Experimental results

By experiment, one obtains for NH4CN (298 K) a formation enthalpy of 0 eV/atom.
By experiment, one obtains for Ni3N (298 K) a formation enthalpy of 0 eV/atom.